Q: What work function has been measured for HoB12 (compact sample, effective value at 1900 K, 1900 K)?
A: 4.4 eV.

Task: give the experimental result for Mo.
Answer: work function 4.5 eV

Task: give the experimental result for Na (very pure sample).
Answer: work function 2.8 eV

Q: What work function has been measured for Ga?
A: 4 eV.

Q: What work function has been measured for TiO2 (effective work function at T, 2000 K)?
A: 3.7 eV.

Q: What work function has been measured for Pd ((110) face)?
A: 5.2 eV.

Q: What work function has been measured for W (bcc, average over whole emitter tip surface)?
A: 4.5 eV.

Q: What work function has been measured for Rh ((111) face, clean surface)?
A: 5.4 eV.

Q: What work function has been measured for Pt (film, polycrystalline film evaporated in UHV)?
A: 5.7 eV.

Q: What work function has been measured for Fe (α)?
A: 4.7 eV.

Task: give the experimental result for Cr (approximate, surface state affects value).
Answer: work function 4.5 eV

Task: give the experimental result for Fe (γ).
Answer: work function 4.2 eV

Task: give the experimental result for Rh.
Answer: work function 5 eV

Task: give the experimental result for K.
Answer: work function 2.3 eV

Task: give the experimental result for Pb (polycrystal or average over low-index faces).
Answer: work function 4.2 eV

Q: What work function has been measured for Au (typical value, very clean surface)?
A: 5.1 eV.

Q: What work function has been measured for Al ((111) face)?
A: 4.2 eV.

Q: What work function has been measured for Mo ((110) face, bcc)?
A: 4.9 eV.

Task: give the experimental result for Te (film, 1000 A thick film, in 0.1 Torr Ar, relative to W at 4.52 eV).
Answer: work function 4.8 eV

Q: What work function has been measured for TiC (apparent (Richardson) work function)?
A: 3.4 eV.

Task: give the experimental result for HfB2 (298 K).
Answer: work function 3.6 eV

Q: What work function has been measured for VB2 (298 K)?
A: 4 eV.

Q: What work function has been measured for FeO?
A: 3.9 eV.

Task: give the experimental result for C (graphite, spacecraft surface material).
Answer: work function 4.7 eV